formula & method & static permittivity \\
\hline
Mg2SiO4 (forsterite, 298 K) & experiment & 7.3 \\